Reported measurements

Nd (hexagonal) | experimental | density 7.007 g/cm³